Experimental results

GaAs (majority carrier, lightly doped, 300 K) | experimental | electron mobility 7200 cm²/(V s)
InAs | experimental | electron mobility 27000 cm²/(V s)
Si (Fd-3m, diamond, 300 K) | experimental | electron mobility 1350 cm²/(V s)
PbS (Fm-3m, NaCl type) | experimental | electron mobility 560 cm²/(V s)
ZnTe (298 K) | experimental | electron mobility 340 cm²/(V s)
CdTe (zincblende and wurtzite not distinguished, 300 K) | experimental | electron mobility 1050 cm²/(V s)
C (monolayer, graphene, highest reported value, 298 K) | experimental | electron mobility 250000 cm²/(V s)
Ba8Ga16Si30 (approximate, carrier density of order 1e20 per cm3, Ga content varies slightly, Hall, 298 K) | experimental | electron mobility 10 cm²/(V s)
InP (undoped, low field) | experimental | electron mobility 5400 cm²/(V s)
SrTiO3 (n-type, oxygen-deficient (reduced at 1200-1400 C), Hall, 298 K) | experimental | electron mobility 6 cm²/(V s)
CdSe (P63mc, wurtzite, high-purity, 300 K) | experimental | electron mobility 800 cm²/(V s)
InAs (film, bulk part of MBE film, surface accumulation layer excluded, shallow donors about 5x10^14 cm-3, 77 K) | experimental | electron mobility 250000 cm²/(V s)
SnO2 (approximate value, 298 K) | experimental | electron mobility 160 cm²/(V s)
Cs3Sb (cubic) | experimental | electron mobility 500 cm²/(V s)
SiC (P63mc, 1e+16 carriers per cm³, 6H, n-type, donor doping 1e16 cm-3, in the basal plane, 300 K) | experimental | electron mobility 400 cm²/(V s)
CdGeP2 (298 K) | experimental | electron mobility 100 cm²/(V s)